Values from experiment

| composition | elastic constant C44 [GPa], measured |
|---|---|
| Sn (white tin, tetragonal, 288 K) | 21.93 |
| V (bcc, 298 K) | 43.4 |
| Al65Cu20Fe15 (icosahedral quasicrystal, 298 K) | 68.1 |
| MgO (Fm-3m, periclase, 973 K) | 146.9 |
| Cu (fcc, listed beside 0 K calculations) | 75.8 |
| SrO (Fm-3m, NaCl type, adiabatic, 298 K) | 56 |
| CaO (150 K) | 75 |
| GaSb (298 K) | 43.3 |
| AlSb (F-43m, cubic ZnS structure) | 41.6 |
| PbSe (298 K) | 15.91 |
| LiI (Fm-3m, rocksalt, room-temperature data, 298 K) | 14 |
| Cu (fcc) | 75.4 |
| Mg2Sn (300 K) | 36.6 |
| Re (P63/mmc, hcp, 298 K) | 162.5 |
| W (Im-3m, bcc) | 163.13 |
| K (bcc, 88 K) | 2.63 |
| Cu0.969Al0.031 (α, adiabatic, 298 K) | 76 |
| Si (line source at 22.5 deg) | 80 |
| Pb (cubic, adiabatic, 298 K) | 15 |
| InAs (F-43m, zincblende) | 39.5 |
| FeS2 (Pa-3, pyrite) | 107 |
| Ca5(PO4)3F (fluoroapatite, fitted to leaky surface wave velocities) | 43.7 |
| AlAs (300 K) | 57.2 |
| AlAs (F-43m, zincblende, 298 K) | 57 |
| InSb (600 K) | 29.58 |
| La2CuO4 (297 K) | 65.6 |
| Te (293 K) | 34.1 |
| Mg2GeO4 (olivine, 298 K) | 57.2 |
| AlSb (300 K) | 41.6 |
| Mg (P63/mmc, hcp) | 18.42 |
| Fe2SiO4 (fayalite (olivine), 298 K) | 32.3 |
| Fe2O3 | 85.3 |